Reported measurements

YBa2Cu3O7 (ceramic, orthorhombic, oxygen content 7-δ, 298 K) by measurement -> unit cell a = 3.82 Å, b = 3.89 Å, c = 11.67 Å
LaZn5 (P6/mmm, CaCu5 type) by measurement -> unit cell a = 5.427 Å, c = 4.225 Å
KCrV2O7 (powder, monoclinic) by measurement -> unit cell b = 4.875 Å
GeAs2 (orthorhombic GeAs2 type) by measurement -> unit cell b = 10.12 Å
SrGa2S4 (orthorhombic) by measurement -> unit cell a = 20.84 Å, b = 20.49 Å
Ho (hexagonal close-packed) by measurement -> unit cell a = 3.578 Å, c = 5.626 Å
TiTe2 by measurement -> unit cell c = 6.593 Å
Nb0.452Zr0.461V0.087 (bcc β solid solution, 99% cold-worked) by measurement -> unit cell a = 3.422 Å